Measured properties

## Pb2FeTaO6 (perovskite)
Measured results
ferroelectric Curie temperature: -30 °C

## BaTiO3 (ceramic, perovskite, approximate, low-resistance thermistor ceramic)
Measured results
ferroelectric Curie temperature: 110 °C

## BaTiO3 (ceramic, approximate, undoped)
Measured results
ferroelectric Curie temperature: 120 °C

## Pb0.875Sr0.125Zr0.53Ti0.47O3 (ceramic)
Measured results
ferroelectric Curie temperature: 290 °C

## K0.5Na0.5NbO3
Measured results
ferroelectric Curie temperature: 423 °C

## Pb3Sc2WO9 (ceramic, perovskite, permittivity maximum at 1 kHz, diffuse transition, hot pressed)
Measured results
ferroelectric Curie temperature: -50 °C

## Tl2Cd2(SO4)3 (langbeinite)
Measured results
ferroelectric Curie temperature: -145 °C

## PbNb2O6 (ceramic, orthorhombic K-tungsten bronze)
Measured results
ferroelectric Curie temperature: 570 °C

## BaZr0.15Ti0.85O3 (temperature of permittivity maximum at 1 kHz)
Measured results
ferroelectric Curie temperature: 65 °C

## Bi0.5Pb0.5Sc0.25Co0.25Ti0.5O3 (ceramic, perovskite, from permittivity maximum)
Measured results
ferroelectric Curie temperature: 470 °C

## Pb3ZnNb2O9 (smeared transition, permittivity peak at 2 GHz)
Measured results
ferroelectric Curie temperature: 160 °C

## Pb(Zr0.49Ti0.51)0.94Mn0.021Sb0.016Dy0.010W0.013O3 (P4mm, ceramic, tetragonal perovskite, at 1 kHz, heating)
Measured results
ferroelectric Curie temperature: 290 °C

## (Na2O)8.3(BaO)38.7(Nb2O5)53.0 (peak temperature on heating)
Measured results
ferroelectric Curie temperature: 575 °C

## Pb5Ge3O11
Measured results
ferroelectric Curie temperature: 177 °C

## (BiFeO3)0.71(BaTiO3)0.29 (ceramic)
Measured results
ferroelectric Curie temperature: 531 °C

## K0.8Na0.2Ba2Nb5O15
Measured results
ferroelectric Curie temperature: 420 °C

## Bi0.75Ba0.25Fe0.75Ti0.25O3 (ceramic, doped with 0.1 wt% MnO2)
Measured results
ferroelectric Curie temperature: 619 °C

## K0.5Na0.5NbO3 (ceramic, perovskite, tetragonal-cubic transition)
Measured results
ferroelectric Curie temperature: 410 °C

## RbTiOPO4 (orthorhombic, approximate)
Measured results
ferroelectric Curie temperature: 810 °C

## NaBa2Nb5O15 (orthorhombic tungsten bronze)
Measured results
ferroelectric Curie temperature: 560 °C

## Pb2CrNbO6 (perovskite)
Measured results
ferroelectric Curie temperature: 5 °C

## Ba0.85Ca0.15Ti0.9Zr0.1O3 (ceramic, [001]-textured ceramic, 82% texture)
Measured results
ferroelectric Curie temperature: 91 °C

## Gd2(MoO4)3 (approximate, ferroelectric-ferroelastic transition)
Measured results
ferroelectric Curie temperature: 160 °C

## PbTiO3 (perovskite, tetragonal below transition)
Measured results
ferroelectric Curie temperature: 490 °C

## K5Sr22Nb51O152 (tetragonal tungsten bronze)
Measured results
ferroelectric Curie temperature: 138 °C

## Pb(Zr0.55Ti0.45)O3 (ceramic, mixed oxide, Pb3O4 precursor)
Measured results
ferroelectric Curie temperature: 392 °C

## BaTiO3 (ceramic, perovskite)
Measured results
ferroelectric Curie temperature: 115 °C

## Pb2BiNbO6 (pyrochlore type, ferroelectricity marked uncertain)
Measured results
ferroelectric Curie temperature: 475 °C

## BaTiO3 (ceramic, 1.0 wt% Yb additive)
Measured results
ferroelectric Curie temperature: 128 °C

## Ba0.8Sr0.2TiO3 (ceramic, tetragonal)
Measured results
ferroelectric Curie temperature: 45 °C

## BaBi6Ti3Nb2O21 (ceramic, 2-3 intergrowth Aurivillius, relaxor, permittivity maximum at 100 kHz, approximate)
Measured results
ferroelectric Curie temperature: 636 °C

## K0.5Bi0.5TiO3 (ceramic, perovskite, relaxor, permittivity maximum at 10 kHz, 94% dense)
Measured results
ferroelectric Curie temperature: 368 °C